BeO (ceramic, 98% purity) | measured | thermal conductivity 2.5 W/(cm K)
TaC (ceramic, hot-pressed, density 13.87 g/cm3, scattered data, 810.4 K) | measured | thermal conductivity 0.356 W/(cm K)